Laboratory data

Measurements on CaF2 (chosen to fit specific heat at 100-300 K, calorimetric, 100 to 300 K) yield a Debye temperature of 475 K.

By experiment, one obtains for K (from specific heat at half the Dulong-Petit value, calorimetric) a Debye temperature of 100 K.

By experiment, one obtains for Gd0.7Ca0.3MnO3 (polycrystal, orthorhombic perovskite, approximate, sol-gel sample, 42 nm crystallites, calorimetric) a Debye temperature of 545 K.

Measurements on TiS2 (powder, from T^3 term, counting one atom per formula unit, calorimetric) yield a Debye temperature of 234 K.

By experiment, one obtains for Sm (rhombohedral) a Debye temperature of 166 K.

By experiment, one obtains for Na (cubic, elastic, 0 K) a Debye temperature of 147.43 K.

Measurements on Pt (from specific heat near T = half the Debye temperature, calorimetric) yield a Debye temperature of 225 K.

Measurements on Ba8Ga16Sn30 (type-VIII clathrate, calorimetric) yield a Debye temperature of 200 K.

Measurements on Mg (fitted where Cv is about half the Dulong-Petit value, calorimetric) yield a Debye temperature of 318 K.

Measurements on RbI (Fm-3m, NaCl type, calorimetric) yield a Debye temperature of 106 K.

By experiment, one obtains for In (Debye curve fitted where Cm = half of 3R, calorimetric) a Debye temperature of 129 K.

By experiment, one obtains for Er (calorimetric) a Debye temperature of 188 K.

Measurements on Fe0.9985W0.0015 (minor C, Si, Mn, 0.27% Ni impurities, elastic, 298 K) yield a Debye temperature of 475 K.

By experiment, one obtains for InSb (F-43m, zincblende, calorimetric, 130 K) a Debye temperature of 254 K.

Measurements on VO1.998 (powder, from heat capacity at 150 K, insulating phase, calorimetric, 150 K) yield a Debye temperature of 890 K.

By experiment, one obtains for ZnTe (high-temperature harmonic limit, extrapolated from heat capacity fit, natural isotopic composition, calorimetric) a Debye temperature of 262.3 K.